composition & method & density [g/cm³] \\
\hline
Cr2O3 (rhombohedral) & experiment & 5.21 \\
C60 (fcc, 300 K) & experiment & 1.682 \\
NaCl (halite, specific gravity, pure material) & experiment & 2.16 \\
Ti (commercially pure, grade 1, 298 K) & experiment & 4.51 \\
Ce & experiment & 6.6 \\
HgS (metacinnabar) & experiment & 7.73 \\
CuI (marshite, cubic) & experiment & 5.67 \\
Cs2CO3 (P21/c) & experiment & 4.24 \\
H3BO3 (P-1, X-ray density, 105 K) & experiment & 1.562 \\
BaS (293 K) & experiment & 4.3 \\
Mg3Si4O10(OH)2 (talc, 290 K) & experiment & 2.6 \\
UN (cubic) & experiment & 14.32 \\
Th(HAsO4)2(H2O) (hexagonal, X-ray density) & experiment & 4.96 \\
Na4Cd3Se5 (orthorhombic, X-ray density, 110 K) & experiment & 4.582 \\
Si3N4 (ceramic, hot-pressed, fully dense) & experiment & 3.2 \\
GdCl3 (hexagonal, 298 K) & experiment & 4.542 \\
H2O (Fd-3m, ice Ic) & experiment & 0.92 \\
Al2O3 (polycrystal, sintered, slightly below theoretical density, 298 K) & experiment & 3.972 \\
CuI (γ) & experiment & 5.67 \\
Mo2GaC (211 MAX phase, theoretical density from lattice parameters) & experiment & 8.79 \\
P (white, cubic) & experiment & 1.828 \\
MgCr2O4 (Fd-3m, spinel) & experiment & 4.429 \\
P5N5Cl10 (cyclic pentamer) & experiment & 2.02 \\
V3Si & experiment & 5.62 \\